Values from experiment

## Ni0.78Cr0.22 (nominal binary alloy, composition converted from weight %, 373 K)
Measured results
thermal conductivity: 14 W/(m K)